{"formula": "(NH4)6W3O4F10(H2O)", "source": "lab-measured", "unit cell": "a = 13.589 Å, b = 8.216 Å, c = 15.44 Å"}
{"formula": "ZrCr2 (P63/mmc, MgZn2 type (C14))", "source": "lab-measured", "unit cell": "a = 5.102 Å, c = 8.239 Å"}
{"formula": "PbMoSeO6 (triclinic)", "source": "lab-measured", "unit cell": "a = 6.894 Å, b = 7.222 Å, c = 10.829 Å"}
{"formula": "TiCo2 (TiCo2(c), cubic)", "source": "lab-measured", "unit cell": "a = 6.706 Å"}
{"formula": "MgTiO3 (R-3, E2_2)", "source": "lab-measured", "unit cell": "a = 5.05 Å, c = 13.93 Å"}
{"formula": "BaBePO4F (babefphite)", "source": "lab-measured", "unit cell": "a = 6.93 Å, b = 16.74 Å, c = 6.93 Å"}
{"formula": "Ca4Ce6Si6O24(OH)2 (apatite, hydrothermally synthesized)", "source": "lab-measured", "unit cell": "a = 9.61 Å, c = 7.09 Å"}
{"formula": "Be12Mo (body-centred tetragonal)", "source": "lab-measured", "unit cell": "a = 7.271 Å, c = 4.234 Å"}
{"formula": "Ti (Fm-3m, film, fcc, nanocrystalline, ECR plasma sputtered on glass)", "source": "lab-measured", "unit cell": "a = 4.068 Å"}
{"formula": "Ba2TiGe2O8 (powder, fresnoite type)", "source": "lab-measured", "unit cell": "a = 8.684 Å, c = 5.365 Å"}
{"formula": "UO3(H2O)0.55 (α)", "source": "lab-measured", "unit cell": "a = 6.801 Å, b = 7.431 Å, c = 5.555 Å"}
{"formula": "CuSe (P63/mmc, klockmannite, 298 K)", "source": "lab-measured", "unit cell": "a = 14.206 Å, c = 17.25 Å"}
{"formula": "InFeZn8O11 (P63/mmc, (1,8)-type)", "source": "lab-measured", "unit cell": "a = 3.276 Å, c = 53.75 Å"}
{"formula": "Co2GaAs (film, orthorhombic, CoAs type)", "source": "lab-measured", "unit cell": "a = 3.458 Å, c = 5.292 Å"}
{"formula": "Sc2S3 (orthorhombic, Sc2S3 type)", "source": "lab-measured", "unit cell": "a = 10.41 Å, b = 7.38 Å, c = 22.05 Å"}
{"formula": "TlFe3(OH)6(SO4)2 (R-3m, dorallcharite)", "source": "lab-measured", "unit cell": "a = 7.33 Å, c = 17.663 Å"}
{"formula": "RbAg4I5 (P321, trigonal low-temperature phase, phase stable below 121.8 K)", "source": "lab-measured", "unit cell": "a = 15.78 Å, c = 19.32 Å"}
{"formula": "Al11Ce3 (orthorhombic)", "source": "lab-measured", "unit cell": "a = 4.395 Å, b = 13.02 Å, c = 10.09 Å"}
{"formula": "Na2MnPO4F (monoclinic)", "source": "lab-measured", "unit cell": "a = 13.694 Å, b = 5.305 Å, c = 13.708 Å"}
{"formula": "SmAlO3 (orthorhombic perovskite, 298 K)", "source": "lab-measured", "unit cell": "a = 5.291 Å, b = 5.29 Å, c = 7.474 Å"}
{"formula": "HgBa2CaCu2O6 (P4/mmm)", "source": "lab-measured", "unit cell": "a = 3.853 Å, c = 12.722 Å"}
{"formula": "Na4Mn4Ti5O18 (orthorhombic)", "source": "lab-measured", "unit cell": "a = 9.268 Å, b = 26.601 Å, c = 2.888 Å"}
{"formula": "NpBr3 (β, PuBr3 type)", "source": "lab-measured", "unit cell": "a = 4.12 Å, b = 12.66 Å, c = 9.16 Å"}
{"formula": "ErFe2Ge2 (I4/mmm, powder, ThCr2Si2 type)", "source": "lab-measured", "unit cell": "a = 3.941 Å, c = 10.414 Å"}
{"formula": "U2N3 (body-centred cubic)", "source": "lab-measured", "unit cell": "a = 10.678 Å"}
{"formula": "LiCl (Fm-3m, rock salt)", "source": "lab-measured", "unit cell": "a = 5.132 Å"}
{"formula": "TaSnS2 (P63/mmc, powder)", "source": "lab-measured", "unit cell": "a = 3.307 Å, c = 17.44 Å"}
{"formula": "K7Nb(SO4)6 (R-3)", "source": "lab-measured", "unit cell": "a = 15.106 Å, c = 9.254 Å"}
{"formula": "Zr0.913Y0.087O1.9565 (film, tetragonal t', as-deposited plasma-sprayed coating, 8.0 wt% yttria)", "source": "lab-measured", "unit cell": "a = 3.615 Å, c = 5.162 Å"}
{"formula": "Ca10(PO4)5.99(CO3)0.86(OH)0.26O0.02 (apatite)", "source": "lab-measured", "unit cell": "a = 9.544 Å, c = 6.859 Å"}
{"formula": "CsAu (Pm-3m, CsCl type)", "source": "lab-measured", "unit cell": "a = 4.263 Å"}
{"formula": "BaGeO3 (monoclinic)", "source": "lab-measured", "unit cell": "a = 13.19 Å, b = 7.62 Å, c = 11.717 Å"}